Reported measurements

K (isothermal, 334.8 K) | experimental | bulk modulus 2.89 GPa
NaF (Fm-3m, rocksalt, adiabatic) | experimental | bulk modulus 48 GPa
Hf (300 K) | experimental | bulk modulus 109 GPa
B (R-3m, α-rhombohedral (R-12)) | experimental | bulk modulus 224 GPa